Measured properties

## CsCuCl3 (fit below 420 K Jahn-Teller transition, along a)
Experimental results
Curie-Weiss temperature: 30.5 K

## Co3B2O6 (Pnnm, polycrystal, kotoite)
Experimental results
Curie-Weiss temperature: -63 K

## CuMnF5(H2O)7 (fit 2.2-300 K, uncertainty 2 K)
Experimental results
Curie-Weiss temperature: 0 K

## ReCl6 (fit over 98-297 K)
Experimental results
Curie-Weiss temperature: -30 K

## Tm (P63/mmc, hcp, polycrystal or average)
Experimental results
Curie-Weiss temperature: 2.3 K

## Dy (P63/mmc, hcp, along c)
Experimental results
Curie-Weiss temperature: 121 K

## Tb
Experimental results
Curie-Weiss temperature: 235 K

## YFe5Al7 (I4/mmm, ThMn12 type)
Experimental results
Curie-Weiss temperature: 230 K

## PrP
Experimental results
Curie-Weiss temperature: 15.5 K

## Bi2Mn4O10 (Pbam, Curie-Weiss fit 350 to 1200 K)
Experimental results
Curie-Weiss temperature: -236 K

## VSe (P63/mmc, NiAs type (B8_1), Curie-Weiss fit above 163 K)
Experimental results
Curie-Weiss temperature: -2570 K

## ErNi2Si2
Experimental results
Curie-Weiss temperature: 4 K

## EuRu4P12 (Im-3, filled skutterudite, Curie-Weiss fit above 50 K, along [110])
Experimental results
Curie-Weiss temperature: 21 K

## TmBa2Cu3O7 (orthorhombic YBa2Cu3O7 type, as prepared, oxygen content 7-y)
Experimental results
Curie-Weiss temperature: -35 K

## PrRh4Sb8Sn4 (Im-3, filled skutterudite, fitted over 100-200 K)
Experimental results
Curie-Weiss temperature: -28.5 K

## GdNi4B
Experimental results
Curie-Weiss temperature: 45 K

## GdN (Fm-3m, rocksalt)
Experimental results
Curie-Weiss temperature: 81 K

## NiCl2 (Curie-Weiss fit above about 140 K)
Experimental results
Curie-Weiss temperature: 67 K

## Mn3Zn0.1Co0.9N (Pm-3m, polycrystal, antiperovskite)
Experimental results
Curie-Weiss temperature: -380 K

## NdNiGe2 (Cmcm, CeNiSi2 type)
Experimental results
Curie-Weiss temperature: 1 K

## CuNi0.5Mn1.5O4 (spinel)
Experimental results
Curie-Weiss temperature: -20 K

## Gd (P63/mmc, α, in the basal plane)
Experimental results
Curie-Weiss temperature: 317 K

## K2Cr(SO4)2(H2O)2
Experimental results
Curie-Weiss temperature: -4 K

## TmH3
Experimental results
Curie-Weiss temperature: -34 K

## CePtAl2 (Cmcm, polycrystal, MgCuAl2 type, fit above 100 K, possible preferred orientation)
Experimental results
Curie-Weiss temperature: -5.23 K

## ErNiAl (Fe2P type)
Experimental results
Curie-Weiss temperature: -1 K

## MnS (α)
Experimental results
Curie-Weiss temperature: -528 K

## TbH2 (polycrystal)
Experimental results
Curie-Weiss temperature: -6 K

## Dy (α, polycrystalline or average)
Experimental results
Curie-Weiss temperature: 153 K

## UAs2
Experimental results
Curie-Weiss temperature: 34 K

## CoSO4
Experimental results
Curie-Weiss temperature: -34 K

## VBr2
Experimental results
Curie-Weiss temperature: -400 K